The bandgap is 0 eV for trititanium aluminide (Ti₃Al) and 0.7 eV for Sr₃AlSb₃.